Values from experiment

composition & method & electron mobility [cm²/(V s)] \\
\hline
CoSb3 (1.3e+19 carriers per cm³, skutterudite, Ni-doped, n-type, Hall, 298 K) & experiment & 110 \\
AlSb (highest experimental value, Hall, 300 K) & experiment & 200 \\
Ga2O3 (C2/m, 5.7e+18 carriers per cm³, β, optical mobility from plasma broadening, taking m*=0.28; n-type, Sn-doped, along c*) & experiment & 50 \\
GaAs (2.5e+17 carriers per cm³, n-type, irradiated 6 h, annealed, Hall, 298 K) & experiment & 2940 \\
SiC (P63mc, film, 1e+16 carriers per cm³, 6H, n-type homoepitaxial layer, room-temperature carrier density, Hall, 77 K) & experiment & 6050 \\
InN (P63mc, film, 6e+18 carriers per cm³, wurtzite, n-type, a-plane film grown by PI-MBE, Hall, 298 K) & experiment & 250 \\
SnO2 (film, 5e+20 carriers per cm³, F-doped, on-line float glass coating) & experiment & 30 \\
Mg2Si0.4Sn0.6 (polycrystal, 2.4e+20 carriers per cm³, n-type, Sb-doped x=0.036, Mg 2.08, 298 K) & experiment & 42 \\